Reported measurements

According to lab measurements, InAs (bulk, undoped, 298 K) has a hole mobility of 500 cm²/(V s).

According to lab measurements, Cu1.96S (film, 1e+22 carriers per cm³) has a hole mobility of 0.01 cm²/(V s).

In the laboratory, CdTe (film, p-type, heavily As-doped epitaxial layer, Hall, 290 K) shows a hole mobility of 74 cm²/(V s).

In the laboratory, InSb (I, zone-refined, 77 K) shows a hole mobility of 7000 cm²/(V s).

In the laboratory, AgBr (microscopic mobility, Hall, 298 K) shows a hole mobility of 1.7 cm²/(V s).

In the laboratory, Cs3Sb (5e+16 carriers per cm³, p-type, approximate, Hall, 298 K) shows a hole mobility of 10 cm²/(V s).

According to lab measurements, InP (doping 1e16 cm-3, 300 K) has a hole mobility of 150 cm²/(V s).

According to lab measurements, PdO (film, polycrystalline film, p-type, 300 K) has a hole mobility of 17 cm²/(V s).

According to lab measurements, GeSb4Te7 (P-3m1, strongly degenerate p-type, Hall, 298 K) has a hole mobility of 39 cm²/(V s).

According to lab measurements, ZnO (film, 2.2e+17 carriers per cm³, p-type, Al-N codoped, sputtered) has a hole mobility of 0.43 cm²/(V s).

In the laboratory, SiC (F-43m, 3C, 298 K) shows a hole mobility of 100 cm²/(V s).

According to lab measurements, MnO (Li-doped, small-polaron hopping, 298 K) has a hole mobility of 3e-05 cm²/(V s).

In the laboratory, Ge (lattice (intrinsic) mobility) shows a hole mobility of 1900 cm²/(V s).

According to lab measurements, ZnSb (1e+19 carriers per cm³, Cu-doped, p-type, along c, Hall) has a hole mobility of 510 cm²/(V s).

According to lab measurements, ZnSe (highest experimental value, Hall, 300 K) has a hole mobility of 28 cm²/(V s).

In the laboratory, Ge (Fd-3m, diamond, pure, 300 K) shows a hole mobility of 1900 cm²/(V s).

In the laboratory, Si (Fd-3m, diamond, lattice (intrinsic) mobility, 300 K) shows a hole mobility of 480 cm²/(V s).

In the laboratory, C (Fd-3m, diamond, lightly doped, 300 K) shows a hole mobility of 1600 cm²/(V s).

According to lab measurements, C (Fd-3m, diamond, peak value, 110 K) has a hole mobility of 6000 cm²/(V s).

In the laboratory, PbTe (2.8e+18 carriers per cm³, p-type, Ag-doped 1.86e-3 at.%, Hall, 300 K) shows a hole mobility of 550 cm²/(V s).

According to lab measurements, Ru2Si3 (polycrystal, 2.8e+19 carriers per cm³, p-type, Hall, 298 K) has a hole mobility of 29 cm²/(V s).

According to lab measurements, InP (F-43m, 1e+19 carriers per cm³, zincblende, approximate, doping about 1e19 cm-3, 77 K) has a hole mobility of 18 cm²/(V s).

According to lab measurements, Ge (Fd-3m, diamond, near-intrinsic, drift, 300 K) has a hole mobility of 1800 cm²/(V s).

According to lab measurements, CuGaSe2 (film, 7.8e+15 carriers per cm³, recrystallized with 80 mg AgBr vapour at 500 C, Hall, 298 K) has a hole mobility of 7.7 cm²/(V s).

In the laboratory, InSb shows a hole mobility of 1500 cm²/(V s).

In the laboratory, Fe2Te3 shows a hole mobility of 11.5 cm²/(V s).

According to lab measurements, GaN (film, 4.3e+16 carriers per cm³, p-type, Mg-doped, sputtered on SiO2/Si(100), Hall, 298 K) has a hole mobility of 7.52 cm²/(V s).

According to lab measurements, GaN has a hole mobility of 35 cm²/(V s).

In the laboratory, As2Se3 (300 K) shows a hole mobility of 45 cm²/(V s).

In the laboratory, InAs (F-43m, sphalerite, 298 K) shows a hole mobility of 460 cm²/(V s).

According to lab measurements, InP (F-43m, 3e+16 carriers per cm³, zincblende, Cd-doped, 300 K) has a hole mobility of 150 cm²/(V s).

According to lab measurements, InAs (approximate, 300 K) has a hole mobility of 460 cm²/(V s).